composition	heat capacity (lab-measured) [J/(mol K)]
Sn (interpolated between 293 and 323 K, 300 K)	27.1
Na (293 K)	27.52
Ru	25.81
Ti (α (hcp), 298 K)	25
NbC (300 K)	37.32
Ag3SbS3 (pyrargyrite)	171
Ca10(PO4)6(OH)2 (apatite, 298.15 K)	769.9
Pt (polycrystal, annealed, 296 K)	25.4
LiClO4 (298.15 K)	105.05
Fe (α, bcc, mean over 0-100 C, 273 to 373 K)	25.75
Al2O3 (R-3c, α (sapphire), 300 K)	79.41
Na2S4 (298.15 K)	152.2
KCl (300 K)	48.4
ZrSi2 (298 K)	67.8
Ca3Al2O6 (298 K)	209.8
As (α, rhombohedral, 298 K)	24.6
CuSO4 (273 to 293 K)	100.9
Al2SiO5 (Pnnm, andalusite, 296.2 K)	122.1
Cs2U4O12 (α, 298.15 K)	384
Ta2O5 (β, 298 K)	135.1
Zr (mean over range, 273 to 373 K)	26.4
YbCl3 (298 K)	95.3
Se (amorphous, mean over temperature range, 291 to 311 K)	30.8
Mn (293 K)	26.2
Lu (hexagonal close-packed, 273 K)	27
CaC2 (298 K)	62.76
As2O3 (298.15 K)	95.17
Al23N5O27 (γ, 298.15 K)	891
Sn (mean over the range, 273 to 373 K)	26.8
Be	17.35
As2O3 (Fd-3m, arsenolite, 298 K)	96.88
CaAl2Si2O8 (anorthite)	207